Measured properties

Experiment gives Sb (rhombohedral, along c, 293 K) a resistivity of 36 μΩ cm.
Experiment gives YB2 (in the basal plane, 293 K) a resistivity of 39 μΩ cm.
Experiments find that Cu0.6Ni0.4 (293 K) has a resistivity of 50 μΩ cm.
Experiment gives Cu (273 K) a resistivity of 1.5 μΩ cm.
Experiments find that Cu0.911Zn0.089 (273 K) has a resistivity of 3.6 μΩ cm.
Experiment gives Mo (bulk value) a resistivity of 5.5 μΩ cm.
Experiment gives W (bcc) a resistivity of 5.6 μΩ cm.
Experiment gives Na (conductivity, high purity, 300 K) a resistivity of 4.7 μΩ cm.